composition	transition pressure (lab-measured) [kbar]
SmS (black (semiconducting), to golden valence-fluctuating phase, isostructural; approximate, 298 K)	6
SrB2O4 (III (orthorhombic), to phase IV, cubic; treatment at 600 C, 873 K)	15
NiS2 (Pa-3, pyrite, semiconductor to metal, approximate value, 298 K)	30
Si (to metallic beta-Sn structure (I4_1/amd), 300 K)	125
AlSb (F-43m, zinc blende, to orthorhombic distorted rock salt)	77
Ni2SiO4 (Pnma, olivine (α), to spinel (γ), approximate, 1273 K)	30
C (graphite, to diamond, equilibrium line, 1563 K)	50
SmS (Fm-3m, NaCl type, semiconducting, to collapsed metallic phase, same NaCl structure, on increasing pressure, 298 K)	6.5